Experimental results

As measured, NaSb (monoclinic, 298 K) is found to have a formation enthalpy of -15.8 kcal/mol.
Cd(OH)2 (298 K) was studied experimentally, and its formation enthalpy equals -131.9 kcal/mol.
As measured, FeSi2.33 (298 K) is found to have a formation enthalpy of -14 kcal/mol.
As measured, Nb2C (Co2N type, 298 K) is found to have a formation enthalpy of -44.5 kcal/mol.